Laboratory data

compound	monoclinic angle β (experimental) [°]
Zn3(VO4)2 (β)	116